Laboratory data

- NbB2 (along c, 1000 to 2300 K): linear thermal expansion coefficient (measured) 10.7 10⁻⁶/K
- Ti3Si0.25Ge0.75C2 (along a): linear thermal expansion coefficient (measured) 8.8 10⁻⁶/K
- AlN (P63mc, wurtzite, in the basal plane, 293 to 1073 K): linear thermal expansion coefficient (measured) 5.3 10⁻⁶/K
- (Yb0.25Y0.25Lu0.25Er0.25)2SiO5 (along a): linear thermal expansion coefficient (measured) 2.57 10⁻⁶/K
- Al2O3 (ceramic, α (corundum), 293 to 1273 K): linear thermal expansion coefficient (measured) 8.6 10⁻⁶/K
- Cd (electrodeposit): linear thermal expansion coefficient (measured) 29.8 10⁻⁶/K
- Zn (in the basal plane, 650 K): linear thermal expansion coefficient (measured) 27.9 10⁻⁶/K
- LuAlO3 (perovskite, approximate average of literature data, along a, 298 K): linear thermal expansion coefficient (measured) 12 10⁻⁶/K
- LiTaO3 (above Curie temperature, along c): linear thermal expansion coefficient (measured) 5.7 10⁻⁶/K
- BaCe0.8Sm0.2O3: linear thermal expansion coefficient (measured) 10.3 10⁻⁶/K
- LiBr (273 K): linear thermal expansion coefficient (measured) 49 10⁻⁶/K
- Pb (mean, from total elongation 0-100 °C, 273 to 373 K): linear thermal expansion coefficient (measured) 29 10⁻⁶/K
- AlN (wurtzite, along c): linear thermal expansion coefficient (measured) 4.15 10⁻⁶/K
- CsBr (600 K): linear thermal expansion coefficient (measured) 61 10⁻⁶/K
- SiC (F-43m, 3C): linear thermal expansion coefficient (measured) 2.77 10⁻⁶/K
- Al0.9957Mo0.0043 (rapidly quenched foil, 1.5 wt% Mo, 423 K): linear thermal expansion coefficient (measured) 20.37 10⁻⁶/K
- Be (polycrystal, c.p.h., 1200 K): linear thermal expansion coefficient (measured) 22.3 10⁻⁶/K
- Zn (293 to 373 K): linear thermal expansion coefficient (measured) 29 10⁻⁶/K
- Si: linear thermal expansion coefficient (measured) 2.53 10⁻⁶/K
- Mg (P63/mmc, hcp, in the basal plane): linear thermal expansion coefficient (measured) 25.4 10⁻⁶/K
- LiAlSi5O12 (polycrystal, 293 to 1073 K): linear thermal expansion coefficient (measured) 0.6 10⁻⁶/K
- NaClO3 (433 K): linear thermal expansion coefficient (measured) 57.1 10⁻⁶/K
- YBa2Cu3O7 (123, perovskite, along b): linear thermal expansion coefficient (measured) 10 10⁻⁶/K
- AlN (ceramic, AlN > 97%, 298 to 1273 K): linear thermal expansion coefficient (measured) 5.1 10⁻⁶/K